Experimental results

Experiments find that Ni (Fm-3m, fcc, annealed) has a Vickers hardness of 64 kgf/mm².